composition	linear thermal expansion coefficient (measured) [10⁻⁶/K]
Al (polycrystal, 99% pure, mean coefficient)	23.1
Tl3AsSe3 (in the basal plane, 300 K)	28
KCl (273 to 373 K)	33
GaN	5.6
Ca3Mg(SiO4)2 (merwinite, 273 to 1473 K)	13.4
Al3.92Cr0.50Si1.58O9.79 (mullite, about 10 wt% Cr2O3, along c, 573 to 1273 K)	5.2
ZnTe (cubic, 300 K)	8.29
Ga (table's 0-100 C range extends above melting point)	18
In (along a)	55
Mg (293 to 773 K)	29.6
Pr (500 K)	5.3
InAs (cubic)	4.4
La2Fe14B (paramagnetic, mean from Curie temperature to 1000 K)	16.5
SiO2 (β2 tridymite, mean from 25 C, includes lower transitions, 298 to 773 K)	19.35
Cu (293 to 773 K)	18.3
SiC (1273 to 2673 K)	5.68